Researchers measured Al0.3Ga0.7As (approximate, read from graph of experimental values, with GaAs) and found that its size of the conduction band offset is 0.21 eV.
When HfO2 (film, approximate, with Si, HfO2's edge is higher) is measured, the size of the conduction band offset is 1.2 eV.